Laboratory data

[lab-measured] Na4Zn2Si7O18(H2O)5 (Fdd2, gaultite, calculated from X-ray cell): density = 2.52 g/cm³
[lab-measured] Y0.33TaO3 (perovskite, from unit-cell volume): density = 7.573 g/cm³
[lab-measured] CsI (Tl-doped, 298 K): density = 4.51 g/cm³
[lab-measured] UB4: density = 9.378 g/cm³
[lab-measured] Pu(BH4)4 (tetragonal): density = 2.2 g/cm³
[lab-measured] PbO (α): density = 9.13 g/cm³
[lab-measured] C (Fd-3m, diamond, from specific gravity): density = 3.5 g/cm³
[lab-measured] Ti (P63/mmc, hexagonal): density = 4.503 g/cm³
[lab-measured] TaB (orthorhombic): density = 14 g/cm³
[lab-measured] RbV(SO4)2(H2O)12 (cubic alum, 293 K): density = 1.915 g/cm³
[lab-measured] PbO2 (plattnerite (tetragonal)): density = 9.4 g/cm³
[lab-measured] InI3(NH3)2: density = 3.593 g/cm³